Researchers measured Sm(OH)2Cl (1s monoclinic) and found that its monoclinic angle β is 112 °.